Values from experiment

## BeSeO4(H2O)4 (at 486 nm, orthorhombic, least principal value)
Measured results
refractive index: 1.4725